Researchers measured ZnSe (at 490 nm, zincblende) and found that its refractive index is 2.8.
When LiFe0.81Mn0.19PO4 (at 589 nm, triphylite, composition approximate, middle principal value) is measured, the refractive index is 1.7.
Researchers measured Ba6Ti2Nb8O30 (at 643.8 nm, in the basal plane, 298 K) and found that its refractive index is 2.314.
When NaCl (halite) is measured, the refractive index is 1.5.
Researchers measured SiO2 (at 589 nm, coesite) and found that its refractive index is 1.6.
When CaB2O4(H2O)5 (at 589 nm, pentahydroborite, greatest principal value) is measured, the refractive index is 1.544.
Researchers measured LiNbO3 (trigonal 3m, along c) and found that its refractive index is 2.187.
Researchers measured KCl (at 2357 nm, sylvine) and found that its refractive index is 1.475.
When SiO2 (amorphous, film, encapsulant film on GaAs) is measured, the refractive index is 1.46.
Researchers measured Pb5(PO4)3Cl (at 691 nm, pyromorphite, along c) and found that its refractive index is 2.03.
Researchers measured As40S15Se45 (amorphous, film, at 632.8 nm, after halogen lamp exposure) and found that its refractive index is 2.991.
Researchers measured Y2O3 (film, sol-gel dip coating, visible) and found that its refractive index is 1.82.